Laboratory data

composition & method & density [g/cm³] \\
\hline
La (α, double hcp) & experiment & 6.1 \\
Lu3Al5O12 (Ce-doped or Pr-doped) & experiment & 6.7 \\